SiO2 (quartz, constant electric field) | measured | elastic constant C12 6.99 GPa
Fe3O4 (Fd-3m, spinel, 298 K) | measured | elastic constant C12 106 GPa
Ni (Fm-3m, fcc) | measured | elastic constant C12 147 GPa
Cu0.518Zn0.482 (β, adiabatic, 298 K) | measured | elastic constant C12 109.1 GPa
Fe2SiO4 (fayalite (olivine), adiabatic, recommended from several dynamic techniques, 298 K) | measured | elastic constant C12 94 GPa
MgAl2O4 (Fd-3m, spinel, adiabatic, natural crystal disordered by heating, 23% inversion, 298 K) | measured | elastic constant C12 155.4 GPa
W (Im-3m, bcc, 298 K) | measured | elastic constant C12 204.4 GPa
V (Im-3m, bcc, adiabatic, 300 K) | measured | elastic constant C12 119 GPa
K (Im-3m, bcc) | measured | elastic constant C12 3.153 GPa
TlBr (cubic, 298 K) | measured | elastic constant C12 14.58 GPa
Cu0.9897Ge0.0103 | measured | elastic constant C12 120 GPa
CsI (Pm-3m, CsCl type, adiabatic, 286 K) | measured | elastic constant C12 6.59 GPa
SiO2 (quartz, 293 K) | measured | elastic constant C12 6.9 GPa
MgO (Fm-3m, periclase) | measured | elastic constant C12 96.42 GPa
CdS (298 K) | measured | elastic constant C12 50.4 GPa
NaBr (240 K) | measured | elastic constant C12 9.95 GPa
PbTe (Fm-3m, altaite, 298 K) | measured | elastic constant C12 7.64 GPa
Dy (hexagonal, 298 K) | measured | elastic constant C12 26.16 GPa
Al2O3 (R-3c, corundum, 298 K) | measured | elastic constant C12 162 GPa
NaCl (Fm-3m, rocksalt, adiabatic, 140 K) | measured | elastic constant C12 12.2 GPa
Pd (cubic) | measured | elastic constant C12 176 GPa
CdS (P63mc, wurtzite, isothermal) | measured | elastic constant C12 49 GPa
HgTe (290 K) | measured | elastic constant C12 36.76 GPa
Cd (P63/mmc, hcp, adiabatic, 300 K) | measured | elastic constant C12 39.5 GPa
Fe (α (ferrite)) | measured | elastic constant C12 141 GPa
RbH2PO4 (tetragonal, 298 K) | measured | elastic constant C12 -6.4 GPa
TlBr0.5I0.5 (293 K) | measured | elastic constant C12 13.6 GPa
Ca5(PO4)3F (fluorapatite, 298 K) | measured | elastic constant C12 44.5 GPa
Ar (solid, extrapolated to 0 K, 0 K) | measured | elastic constant C12 1.83 GPa
Ge | measured | elastic constant C12 48.26 GPa
ZnSe (cubic) | measured | elastic constant C12 51.5 GPa
Ge (diamond) | measured | elastic constant C12 47.9 GPa